Experimental results

Measurements on Ba2Ti2Fe2As4O (22241, no extrinsic doping) yield a superconducting temperature of 21 K. Measurements on YbRh2Si2 (zero field) yield a superconducting temperature of 0.0079 K. By experiment, one obtains for YBa2Cu3O7 (zero resistance, zero field, melt-textured bulk) a superconducting temperature of 92.2 K. Measurements on Nb0.1Ti0.9 (arc-melted, not annealed) yield a superconducting temperature of 4 K. Measurements on URu2Si2 (ultraclean, residual resistivity ratio above 700) yield a superconducting temperature of 1.4 K. By experiment, one obtains for YRh4B4 a superconducting temperature of 11.34 K. Measurements on Nb3Ge (Pm-3n, A15, neutron irradiated to 6.5e19 n/cm2, mostly amorphized) yield a superconducting temperature of 3.4 K. Measurements on Ti0.4895Nb0.4203Mo0.0902 (annealed 1050 C and water quenched) yield a superconducting temperature of 7.21 K. By experiment, one obtains for CW2 (cubic, f.c.) a superconducting temperature of 5.2 K. Measurements on Co4La3Sn13 (cP40 (Pr3Rh2Sn13)) yield a superconducting temperature of 2.8 K. Measurements on Ba2YCu3O7 (polycrystal, orthorhombic, diamagnetic onset) yield a superconducting temperature of 93 K. Measurements on C4RbHg0.7 (stage 1; Hg content approximate) yield a superconducting temperature of 0.99 K. By experiment, one obtains for V3Ga (slowly cooled, 610 °C) a superconducting temperature of 14.9 K. Measurements on Rb2KC60 (fcc, sample 1 of 2, same nominal composition) yield a superconducting temperature of 24.4 K. Measurements on TlMo3Se3 (hP14) yield a superconducting temperature of 4 K. Measurements on Mo4Re2Te8 (Chevrel phase) yield a superconducting temperature of 3.5 K.